Measured properties

Q: What linear thermal expansion coefficient has been measured for Mn0.055Ag0.945 (774 K)?
A: 24.51 10⁻⁶/K.

Q: What linear thermal expansion coefficient has been measured for CaCO3 (aragonite, along b, 313 K)?
A: 17 10⁻⁶/K.

Task: give the experimental result for Al2O3 (hexagonal, in the basal plane).
Answer: linear thermal expansion coefficient 7.8 10⁻⁶/K

Q: What linear thermal expansion coefficient has been measured for Dy?
A: 10 10⁻⁶/K.

Q: What linear thermal expansion coefficient has been measured for Na4Zr2Si3O12 (NaSICON, along c, 298 to 893 K)?
A: 37.5 10⁻⁶/K.

Task: give the experimental result for Zn (in the basal plane, 293 K).
Answer: linear thermal expansion coefficient 13 10⁻⁶/K

Task: give the experimental result for Mg (800 K).
Answer: linear thermal expansion coefficient 35.6 10⁻⁶/K

Task: give the experimental result for CsLa2Ti2NbO10 (P4/mmm, powder, Dion-Jacobson layered perovskite, tetragonal, average over the axes, 313 to 1073 K).
Answer: linear thermal expansion coefficient 11.9 10⁻⁶/K

Q: What linear thermal expansion coefficient has been measured for SrTiO3?
A: 10.4 10⁻⁶/K.

Q: What linear thermal expansion coefficient has been measured for LaMgAl11O19 (Nd-doped, 10%, along c)?
A: 10 10⁻⁶/K.

Task: give the experimental result for Al2O3 (polycrystal, 273 to 400 K).
Answer: linear thermal expansion coefficient 6.03 10⁻⁶/K

Q: What linear thermal expansion coefficient has been measured for Cu (polycrystal, rolled, 99.9% Cu, 293 to 373 K)?
A: 16.6 10⁻⁶/K.

Task: give the experimental result for KH2AsO4 (KDP type, along c, 293 K).
Answer: linear thermal expansion coefficient 48.5 10⁻⁶/K

Q: What linear thermal expansion coefficient has been measured for CaSiO3 (β-wollastonite, 298 to 1073 K)?
A: 6.5 10⁻⁶/K.

Q: What linear thermal expansion coefficient has been measured for Mg (P63/mmc, hcp, 173 K)?
A: 21.8 10⁻⁶/K.

Q: What linear thermal expansion coefficient has been measured for Pt0.9Ir0.1 (273.15 to 1773.15 K)?
A: 10.8 10⁻⁶/K.